- NdS: density (measured) 6.2 g/cm³
- UTi2O6 (C2/m, brannerite): density (measured) 6.4 g/cm³
- Zr6B311 (theoretical (X-ray) density): density (measured) 2.6 g/cm³
- Mo2S3 (monoclinic): density (measured) 5.9 g/cm³